{"formula": "MnSiO3 (rhodonite, natural gem material)", "source": "experimental", "birefringence": 0.014}
{"formula": "BaTiO3 (tetragonal, negative, n_c - n_a = -0.055, 298 K)", "source": "experimental", "birefringence": 0.055}
{"formula": "SnO2 (P42/mnm, at 589 nm, rutile type)", "source": "experimental", "birefringence": 0.096}
{"formula": "K3Li2Nb5O15 (tetragonal tungsten bronze, optically negative, 298 K)", "source": "experimental", "birefringence": 0.14}
{"formula": "NaNO3 (at 589 nm)", "source": "experimental", "birefringence": 0.2485}
{"formula": "LiNbO3 (at 589 nm)", "source": "experimental", "birefringence": 0.09}
{"formula": "Mn3B7O13Cl (at 589 nm, chambersite)", "source": "experimental", "birefringence": 0.012}
{"formula": "MgCO3 (at 589 nm, magnesite)", "source": "experimental", "birefringence": 0.202}
{"formula": "KAlSi2O6 (at 589 nm, leucite, tetragonal)", "source": "experimental", "birefringence": 0.001}
{"formula": "MnO(OH) (at 589 nm, manganite)", "source": "experimental", "birefringence": 0.28}
{"formula": "NiO (at 590 nm, thin layer, single antiferromagnetic domain below Néel temperature, optic axis [111], approximate)", "source": "experimental", "birefringence": 0.003}
{"formula": "SiO2 (at 589 nm, coesite)", "source": "experimental", "birefringence": 0.006}
{"formula": "Cs2Co(SO4)2(H2O)6 (at 589 nm, monoclinic Tutton's salt)", "source": "experimental", "birefringence": 0.0075}
{"formula": "MgF2 (green light, optically positive)", "source": "experimental", "birefringence": 0.012}
{"formula": "CuAl4(SO4)(OH)12(H2O)3 (at 589 nm, chalcoalumite)", "source": "experimental", "birefringence": 0.009}
{"formula": "LiAlSi2O6 (at 589 nm, spodumene, monoclinic)", "source": "experimental", "birefringence": 0.02}
{"formula": "MgSiO3 (Pbcn, at 589 nm, protoenstatite)", "source": "experimental", "birefringence": 0.01}
{"formula": "KAlSi2O6 (leucite, representative value for natural mineral)", "source": "experimental", "birefringence": 0.001}
{"formula": "HgS (at 589 nm, cinnabar, uniaxial positive)", "source": "experimental", "birefringence": 0.35}
{"formula": "Ag3AsS3 (at 589 nm, proustite)", "source": "experimental", "birefringence": 0.3}
{"formula": "Na3K(AlSiO4)4 (at 589 nm, nepheline)", "source": "experimental", "birefringence": 0.004}
{"formula": "Na3Fe(SO4)3(H2O)3 (at 589 nm, ferrinatrite)", "source": "experimental", "birefringence": 0.055}
{"formula": "SiO2 (quartz, prasiolite, green gem variety)", "source": "experimental", "birefringence": 0.009}
{"formula": "SrSO4 (at 589 nm, celestite)", "source": "experimental", "birefringence": 0.009}
{"formula": "BaFeSi4O10 (at 589 nm, gillespite)", "source": "experimental", "birefringence": 0.002}
{"formula": "CdSiP2 (I-42d, at 1000 nm, chalcopyrite)", "source": "experimental", "birefringence": 0.05}
{"formula": "(UO3)4(H2O)5 (orthorhombic, biaxial, ng - np)", "source": "experimental", "birefringence": 0.12}
{"formula": "Fe3(PO4)2(H2O)8 (at 589 nm, vivianite, gamma minus alpha; increases as crystal turns blue by oxidation)", "source": "experimental", "birefringence": 0.047}
{"formula": "KLiFeAl(AlSi3O10)(OH)2 (zinnwaldite)", "source": "experimental", "birefringence": 0.03}
{"formula": "Ag3AsS3 (at 10600 nm)", "source": "experimental", "birefringence": 0.21}
{"formula": "MgAl2(PO4)2(OH)2 (at 589 nm, lazulite)", "source": "experimental", "birefringence": 0.031}
{"formula": "Ca2Mg5Si8O22(OH)2 (C2/m, tremolite)", "source": "experimental", "birefringence": 0.0265}